Experimental results

When Pb is measured, the shear modulus is 5.3 GPa.